When GdB6 (load presumably 490 mN) is measured, the microindentation hardness is 24.03 GPa.
When BeTe (F-43m, sphalerite) is measured, the microindentation hardness is 1.5 GPa.